Laboratory data

composition, source, zone-centre LO phonon [meV]
"GaSb (heavily doped p-n junction, 4.2 K)", measured, 29.2
ZnO, measured, 72
"CdS (P63mc, wurtzite, 4 K)", measured, 37.7
"AlN (P63mc, wurtzite, A1 (Γ1))", measured, 112.8
"ZnS (F-43m, zincblende, 4 K)", measured, 43.2
ZnSe0.93S0.07, measured, 30
"Ga0.6In0.4As (film, GaAs-like mode, 300 K)", measured, 34.2
"GaAs (F-43m, zincblende)", measured, 36.7
GaN, measured, 92
"PbS (Fm-3m, rock-salt, 4 K)", measured, 25.4
"Ga0.92Al0.08As (AlAs-like mode, 300 K)", measured, 44.63
"GaSb (approximate, from phonon replicas, 2 K)", measured, 30